Measured properties

compound & method & thermal conductivity [W/(m K)] \\
\hline
GdS (approximate, 300 to 700 K) & experiment & 21 \\
Tm (hcp, 298 K) & experiment & 16.9 \\
PbSe (polycrystal, face-centred cubic, lattice part, 300 K) & experiment & 2 \\